Measurements on Ca2B6O11(H2O)5 (colemanite, approximate, natural mineral) yield a ferroelectric Curie temperature of -7 °C.
By experiment, one obtains for K0.399Na0.551Li0.05Nb0.95Sb0.05O3 (ceramic, perovskite) a ferroelectric Curie temperature of 364 °C.
By experiment, one obtains for Bi4Ti2.93(Zn0.3333Nb0.6667)0.07O12 (ceramic) a ferroelectric Curie temperature of 657 °C.
By experiment, one obtains for CaBi3.75Nd0.25Ti4O15 a ferroelectric Curie temperature of 756 °C.
Measurements on Ba4Na2Nb10O30 (tungsten bronze, annealed at 800 C) yield a ferroelectric Curie temperature of 585 °C.
By experiment, one obtains for BaTiO3 (approximate, unchanged by up to 3 at% Mn) a ferroelectric Curie temperature of 125 °C.
Measurements on Pb3MgTa2O9 (perovskite) yield a ferroelectric Curie temperature of -98 °C.
By experiment, one obtains for Li0.0582Na0.4559K0.4559Ba0.03Nb0.97Ti0.03O3 (ceramic) a ferroelectric Curie temperature of 370 °C.
Measurements on BaTiO3 (ceramic, doped with 2.5 mol% CeO2, approximate) yield a ferroelectric Curie temperature of 40 °C.
By experiment, one obtains for NaNO2 (transition to Im2m phase) a ferroelectric Curie temperature of 163.8 °C.
Measurements on Ba0.25Sr0.75Nb2O6 (smeared (diffuse) transition, approximate) yield a ferroelectric Curie temperature of 50 °C.
Measurements on PbTiO3 yield a ferroelectric Curie temperature of 494 °C.
Measurements on BaTiO3 (first-order cubic-tetragonal transition, with thermal hysteresis) yield a ferroelectric Curie temperature of 130 °C.
By experiment, one obtains for KNbO3 (distorted perovskite) a ferroelectric Curie temperature of 435 °C.
Measurements on BiFeO3 (α, rhombohedral, alpha-beta transition, from phase diagram) yield a ferroelectric Curie temperature of 825 °C.
By experiment, one obtains for Gd2(MoO4)3 (also ferroelastic, tetragonal -42m to orthorhombic mm2) a ferroelectric Curie temperature of 160 °C.
Measurements on BaTiO3 (film, perovskite) yield a ferroelectric Curie temperature of 124 °C.
By experiment, one obtains for Pb(Zn0.3333Nb0.6667)0.2Zr0.4Ti0.4O3 (ceramic, permittivity maximum, diffuse transition) a ferroelectric Curie temperature of 318 °C.
Measurements on NH4V(SO4)2(H2O)12 (alum) yield a ferroelectric Curie temperature of -157 °C.
Measurements on Bi3Nb0.8Ti1.2O9 (approximate) yield a ferroelectric Curie temperature of 900 °C.
By experiment, one obtains for Ba0.90Sr0.10TiO3 (ceramic) a ferroelectric Curie temperature of 108 °C.
By experiment, one obtains for K0.4975Na0.4975Ba0.005Nb0.995Ti0.005O3 (ceramic) a ferroelectric Curie temperature of 400 °C.
By experiment, one obtains for BaTiO3 (ceramic, dry-process powder, sintered at 1350 C) a ferroelectric Curie temperature of 124 °C.
By experiment, one obtains for LiNbO3 (ceramic, stoichiometric composition) a ferroelectric Curie temperature of 1206 °C.
Measurements on KTa0.63Nb0.37O3 yield a ferroelectric Curie temperature of 20 °C.
Measurements on Pb2Bi4Ti5O18 (ceramic, solid-state reaction) yield a ferroelectric Curie temperature of 330 °C.
Measurements on PbZr0.54Ti0.46O3 (ceramic, undoped, tetragonal to cubic transition, approximate) yield a ferroelectric Curie temperature of 370 °C.
Measurements on Fe3B7O13I (boracite, improper ferroelectric) yield a ferroelectric Curie temperature of 72.4 °C.
By experiment, one obtains for Pb0.98Bi0.02Zr0.51Ti0.48Zn0.01O3 (ceramic, perovskite, doped with 0.5 at% Co, sintered at 950 C) a ferroelectric Curie temperature of 346 °C.
Measurements on (Pb(Yb0.5Nb0.5)O3)0.50(PbTiO3)0.50 (perovskite, approximate value, at morphotropic phase boundary composition) yield a ferroelectric Curie temperature of 360 °C.
By experiment, one obtains for CaB3O4(OH)3(H2O) (P21/c, colemanite) a ferroelectric Curie temperature of -6 °C.
Measurements on K0.882Na0.118NbO3 (tetragonal-cubic transition, at 10 kHz) yield a ferroelectric Curie temperature of 409 °C.